## Na4Al3Si3O12Cl (sodalite)
Measured results
unit cell: a = 8.9 Å

## K2NaCoF6 (powder, cubic)
Measured results
unit cell: a = 8.22 Å

## CaB2Si2O8 (danburite)
Measured results
unit cell: a = 8.75 Å, b = 8.01 Å, c = 7.72 Å

## Co2ZrAl (298 K)
Measured results
unit cell: a = 6.082 Å